Table 3. Band gap of some solids
Material	E_g (eV)
thallium monosulfide (TlS)	0.9
AgTlTe2	0.6